Cerium dialuminide (CeAl2) has no bandgap: it is a metal. For CeRh, the bandgap is zero.